Table 2. Gap of some solids
Material	E_g (eV)
molybdenum mononitride (MoN)	0
GdMo6Se8	0